Experimental results

## Pt (polycrystal, low coverage, for CO, 298 K)
Lab-measured results
heat of adsorption: 32 kcal/mol

## W ((211) face, β2 state, for H2, 110 K)
Lab-measured results
heat of adsorption: 35 kcal/mol

## Fe ((100) face, for N2)
Lab-measured results
heat of adsorption: 53 kcal/mol

## Mo ((110) face, M-H bond energy, relative to free H atoms, derived from H2 desorption energy, for H)
Lab-measured results
heat of adsorption: 65 kcal/mol